Measurements on CrS1.17 (298 K) yield a standard entropy of 16.7 cal/(mol K).

Measurements on NaAlSi3O8 (low albite, 298 K) yield a standard entropy of 50.2 cal/(mol K).

Measurements on BeCl2 yield a standard entropy of 20.5 cal/(mol K).

By experiment, one obtains for AlH3 (hexagonal, 298.15 K) a standard entropy of 7.18 cal/(mol K).

By experiment, one obtains for GaSb (298.15 K) a standard entropy of 18.18 cal/(mol K).

Measurements on PbBr2 (PbCl2 type, 298 K) yield a standard entropy of 38.5 cal/(mol K).

By experiment, one obtains for P (black, 298 K) a standard entropy of 5.3 cal/(mol K).

By experiment, one obtains for CeO2 (Fm-3m, cerianite, 298.15 K) a standard entropy of 14.89 cal/(mol K).

By experiment, one obtains for Bi (298 K) a standard entropy of 13.55 cal/(mol K).

By experiment, one obtains for Tl2SeO4 (298 K) a standard entropy of 56 cal/(mol K).

By experiment, one obtains for KCl (298 K) a standard entropy of 19.72 cal/(mol K).

By experiment, one obtains for SiO2 (tridymite, 298 K) a standard entropy of 10.5 cal/(mol K).

By experiment, one obtains for Li2SO4 (β, 298 K) a standard entropy of 27.3 cal/(mol K).

Measurements on CrF3 (298 K) yield a standard entropy of 22.45 cal/(mol K).

By experiment, one obtains for Re2O7 (298 K) a standard entropy of 49.5 cal/(mol K).

Measurements on Ca5(PO4)3OH (apatite, 298 K) yield a standard entropy of 93.3 cal/(mol K).

Measurements on S (β-monoclinic, 298.16 K) yield a standard entropy of 7.78 cal/(mol K).

Measurements on Cr4C (298 K) yield a standard entropy of 25.3 cal/(mol K).

By experiment, one obtains for As (298.15 K) a standard entropy of 8.534 cal/(mol K).

By experiment, one obtains for Co (fcc, 298 K) a standard entropy of 7.34 cal/(mol K).

Measurements on Na2SO4 (orthorhombic, 298 K) yield a standard entropy of 35.73 cal/(mol K).

By experiment, one obtains for Pb2CO4 (298 K) a standard entropy of 48.8 cal/(mol K).

By experiment, one obtains for C a standard entropy of 1.36 cal/(mol K).

Measurements on ZnSO4(H2O)6 (298 K) yield a standard entropy of 85.06 cal/(mol K).

Measurements on Cu2SO4 (298 K) yield a standard entropy of 43.6 cal/(mol K).

By experiment, one obtains for CaHPO4 (298 K) a standard entropy of 25 cal/(mol K).

By experiment, one obtains for FeO (nominal composition, nonstoichiometric oxide, 298 K) a standard entropy of 14.05 cal/(mol K).

Measurements on Zn2SiO4 (298.15 K) yield a standard entropy of 31.4 cal/(mol K).

By experiment, one obtains for S (α-orthorhombic, 298.16 K) a standard entropy of 7.62 cal/(mol K).

Measurements on NbN (298 K) yield a standard entropy of 8.25 cal/(mol K).

Measurements on Co (P63/mmc, Mg type, 298 K) yield a standard entropy of 7.18 cal/(mol K).

By experiment, one obtains for UGe (298 K) a standard entropy of 21.6 cal/(mol K).